Measured properties

compound & method & melting point [°C] \\
\hline
HCl(H2O)3 (solid) & experiment & -24.4 \\
Mg3Tb (BiF3 type, incongruent, peritectic formation temperature) & experiment & 605 \\
W0.75Re0.25 (approximate; 25 wt% Re) & experiment & 3100 \\
HgICl & experiment & 153 \\
P2O3F4 & experiment & -0.1 \\
Si (Fd-3m, diamond) & experiment & 1411 \\
TcF6 (cubic) & experiment & 37.4 \\
ZnBr2 & experiment & 390 \\
CrO2F2 (VOF3 type, at 1.18 bar) & experiment & 31.6 \\
Fe3Se4 (hexagonal, incongruent) & experiment & 725 \\
KCl (face-centered cubic, alternative reported value) & experiment & 773 \\
NF3 (solid) & experiment & -206.6 \\
Zn(ClO4)2(H2O)6 & experiment & 100 \\
GaAs (congruent melting point) & experiment & 1238 \\
Cr23C6 & experiment & 1557 \\
GeI4 (cubic) & experiment & 144 \\